{"formula": "YBa2Cu2.7Fe0.3O6.60 (powder)", "source": "measured", "Néel temperature [K]": 388}
{"formula": "CeAl2 (Fd-3m, MgCu2 type)", "source": "measured", "Néel temperature [K]": 4}
{"formula": "Fe2O3 (R-3c, hematite, weak ferromagnetic to paramagnetic)", "source": "measured", "Néel temperature [K]": 948}
{"formula": "Er2PtSi3 (Fddd, polycrystal, Ba2LiSi3 type, re-entrant spin-glass state below 2.4 K)", "source": "measured", "Néel temperature [K]": 5.4}
{"formula": "Ca2YRuO6 (double perovskite)", "source": "measured", "Néel temperature [K]": 14}
{"formula": "AgFe3(SO4)2(OH)6 (jarosite)", "source": "measured", "Néel temperature [K]": 59.5}
{"formula": "Cr3S4 (monoclinic)", "source": "measured", "Néel temperature [K]": 280}
{"formula": "NdBa2Cu3O6.1 (upper transition, Cu plane spins)", "source": "measured", "Néel temperature [K]": 430}
{"formula": "USb2 (P4/nmm, ZrSiS type)", "source": "measured", "Néel temperature [K]": 205}
{"formula": "Sr2CuO2Cl2 (I4/mmm, K2NiF4 type)", "source": "measured", "Néel temperature [K]": 257}
{"formula": "Cr2O3 (α, corundum)", "source": "measured", "Néel temperature [K]": 308}
{"formula": "UOTe (tetragonal)", "source": "measured", "Néel temperature [K]": 160}
{"formula": "Gd2O2S (ceramic)", "source": "measured", "Néel temperature [K]": 5.2}
{"formula": "RbMnF3 (perovskite)", "source": "measured", "Néel temperature [K]": 83}
{"formula": "TbPt2Si2", "source": "measured", "Néel temperature [K]": 6.5}
{"formula": "MnNb2O6", "source": "measured", "Néel temperature [K]": 4.4}